Measured properties

## Cs3Lu(SO4)3 (incongruent)
Measured results
melting point: 958 °C

## SbF4I
Measured results
melting point: 80 °C

## VO (Fm-3m, rock-salt, approximate)
Measured results
melting point: 1790 °C

## HfN
Measured results
melting point: 3390 °C

## ReF5Cl
Measured results
melting point: -2 °C

## SrSO4
Measured results
melting point: 1600 °C

## B (rhombohedral)
Measured results
melting point: 2075 °C

## BaCrO4
Measured results
melting point: 1380 °C

## Cr2O3 (R-3c, corundum)
Measured results
melting point: 2440 °C

## Ba2Ga8GeSe2S14 (congruent)
Measured results
melting point: 994 °C

## KY(WO4)2
Measured results
melting point: 1080 °C

## Zn (IPTS 1948 scale, 1 atm)
Measured results
melting point: 419.5 °C